Reported measurements

Mg3Mn3B2O10 (P21/m, at 589 nm, pinakiolite, greatest principal value) | lab-measured | refractive index 2.065
PbS2O6(H2O)4 (at 656 nm, along c) | lab-measured | refractive index 1.6492
Tl2Fe(SeO4)2(H2O)6 (at 589 nm, least principal value) | lab-measured | refractive index 1.6352
Pb2(SO4)O (at 589 nm, lanarkite, middle principal value) | lab-measured | refractive index 2.007
ZnS (ceramic, at 1800 nm, optical ceramic grade PO-2, 293 K) | lab-measured | refractive index 2.2673
Fe (at 441 nm, 298 K) | lab-measured | refractive index 2.66
ZnO (at 1000 nm, in the basal plane) | lab-measured | refractive index 1.944
Rb2Co(SO4)2(H2O)6 (monoclinic, least principal value) | lab-measured | refractive index 1.486
Ca(UO2)2(PO4)2(H2O)10.5 (at 589 nm, autunite, natural mineral, water content 10-12 H2O, anomalously biaxial, greatest principal value) | lab-measured | refractive index 1.578
LiYF4 (at 435.8 nm, undoped, in the basal plane) | lab-measured | refractive index 1.4614
Ca3Mg(SiO4)2 (at 589 nm, middle principal value) | lab-measured | refractive index 1.714
MgB6O10(H2O)5 (at 589 nm, aksaite, middle principal value) | lab-measured | refractive index 1.503
Bi(UO2)O2(OH) (at 589 nm, uranosphaerite, greatest principal value) | lab-measured | refractive index 2.06
Ba0.75Sr0.25Nb2O6 (at 632.8 nm, in the basal plane, 298 K) | lab-measured | refractive index 2.3144
(NH4)2Ni(SO4)2(H2O)6 (yellow light, least principal value) | lab-measured | refractive index 1.489
CaF2 (polycrystal, approximate, over main infrared transmission range) | lab-measured | refractive index 1.4
CaTiSiO5 (at 535 nm, titanite, least principal value) | lab-measured | refractive index 1.9278
CoSi2 (Fm-3m, film, at 1550 nm, fluorite, thin film grown by MBE) | lab-measured | refractive index 1.315
SrCO3 (Pnma, at 589 nm, strontianite, greatest principal value) | lab-measured | refractive index 1.668
Be (at 10000 nm) | lab-measured | refractive index 11.9
NaAlO2 (Pna21, at 589 nm, orthorhombic, greatest principal value) | lab-measured | refractive index 1.58
Ge (Fd-3m, at 14000 nm, diamond) | lab-measured | refractive index 4.0012
(NH4)2SiF6 (Fm-3m, at 589 nm, cryptohalite, artificial material) | lab-measured | refractive index 1.3696
Al2O3 (ruby, lightly Cr-doped) | lab-measured | refractive index 1.76
KCl (at 200 nm) | lab-measured | refractive index 1.72
K2Pb(SO4)2 (R-3m, at 589 nm, palmierite, in the basal plane) | lab-measured | refractive index 1.712
NaLiZrSi6O15 (Cmce, at 589 nm, zektzerite, least principal value) | lab-measured | refractive index 1.582
Ge (300 K) | lab-measured | refractive index 3.97
Zn2SiO4 (rhombohedral, anisotropic) | lab-measured | refractive index 1.71
Al2(SO4)(OH)4(H2O)7 (at 589 nm, aluminite, Newhaven specimen, middle principal value) | lab-measured | refractive index 1.464
Ag (at 413 nm) | lab-measured | refractive index 0.23
KH2PO4 (typical value, along c) | lab-measured | refractive index 1.47